- (NH4)9.89Na0.45Al9.92Si26.08O71.96(H2O)18.2 (phillipsite): monoclinic angle β (measured) 125.02 °
- KSn5Bi5Se13 (monoclinic): monoclinic angle β (measured) 99.012 °
- Fe9O3(Si6O17)(OH)5 (deerite): monoclinic angle β (measured) 107.45 °
- GdTaO4 (M' (monoclinic)): monoclinic angle β (measured) 96.66 °